Researchers measured ZnO (film, Ag-implanted 0.25e17 ion/cm2, recovered unstrained crystallites, along c) and found that its unit cell is c = 5.22 Å.

When TbCo4B (P6/mmm, CeCo4B type, 298 K) is measured, the unit cell is a = 5 Å.

Researchers measured PtO2 (α, hexagonal) and found that its unit cell is a = 3.08 Å, c = 4.19 Å.

Researchers measured Pb3Ce(PO4)3 (I-43d, powder, eulytite) and found that its unit cell is a = 10.35 Å.

When Bi2Te3 (tellurobismuthite) is measured, the unit cell is a = 4.38 Å, c = 30.49 Å.

Researchers measured Hg2.82AsF6 (tetragonal) and found that its unit cell is a = 7.55 Å.

Researchers measured PbO (P4/nmm, litharge (red, α, B10 type)) and found that its unit cell is a = 3.96 Å.

When BiFeO3 (film, rhombohedral perovskite, annealed at 550 C; short hexagonal cell, half the usual c) is measured, the unit cell is c = 6.97 Å.

When Co3Sn2 (hexagonal) is measured, the unit cell is a = 16.45 Å, c = 5.18 Å.

When SrSnO3 (powder, orthorhombic) is measured, the unit cell is a = 5.68 Å, b = 5.73 Å.

Researchers measured Cu2Al4O7 (F-43m) and found that its unit cell is a = 8.09 Å.

When Sm0.10Sr0.90TiO3 (Pm-3m, ceramic, cubic perovskite, sintered in air, nominal composition, oxygen content not determined, 298 K) is measured, the unit cell is a = 3.91 Å.

When RhSbS (pyrite-type derivative, ordered, 298 K) is measured, the unit cell is a = 6.03 Å.

When Co3N (hexagonal) is measured, the unit cell is a = 2.66 Å, c = 4.36 Å.

Researchers measured Na3C60 (Fm-3m, fcc, cryolite structure) and found that its unit cell is a = 14.19 Å.

When KH2PO4 (I-42d, paraelectric tetragonal, face-centred cell, a is sqrt2 times the body-centred cell's, 298 K) is measured, the unit cell is a = 10.53 Å, c = 6.96 Å.

When CdRb2(PO3)4 (P21/n setting) is measured, the unit cell is a = 11.38 Å, b = 13.19 Å, c = 7.87 Å.

When W5Si3 (T1 tetragonal) is measured, the unit cell is a = 9.61 Å, c = 4.96 Å.

Researchers measured CrBr3 (R-3, BiI3 type, rhombohedral, hexagonal axes) and found that its unit cell is a = 6.26 Å, c = 18.2 Å.

When Ca2(UO2)3O2(PO4)2(H2O)7 (phurcalite) is measured, the unit cell is a = 17.41 Å, b = 16.04 Å, c = 13.6 Å.

When CoGeTe (tetragonal) is measured, the unit cell is a = 6.2 Å.

When KBeF3 (orthorhombic) is measured, the unit cell is a = 4.53 Å, b = 12.22 Å, c = 5.53 Å.

When YBa2Cu3O7 (ceramic, unirradiated) is measured, the unit cell is a = 3.82 Å, b = 3.89 Å, c = 11.67 Å.

Researchers measured Cu6Hg3Sb4S12 (gruzdevite) and found that its unit cell is a = 13.9 Å, c = 9.43 Å.

Researchers measured Ta3O7F (orthorhombic) and found that its unit cell is c = 8.91 Å.

Researchers measured Ba(Cd0.5Os0.5)O3 (Fm-3m, (NH4)3FeF6 type) and found that its unit cell is a = 8.32 Å.

When Tl3Sn2Se5 (tetragonal) is measured, the unit cell is a = 8.36 Å.

Researchers measured KI (cF8) and found that its unit cell is a = 7.06 Å.

When Au2Ca5 (Mn5C2 type) is measured, the unit cell is a = 16.86 Å, b = 6.81 Å, c = 7.75 Å.

When Eu2(SO4)3(H2O)2 (powder, pseudocubic cell, few diffraction lines) is measured, the unit cell is a = 6.36 Å.

When Mg7Si8O22(OH)2 (anthophyllite) is measured, the unit cell is b = 18.08 Å, c = 5.28 Å.

When BaAg0.5I0.5O3 (perovskite, pseudocubic subcell, cube root of volume per formula unit) is measured, the unit cell is a = 4.23 Å.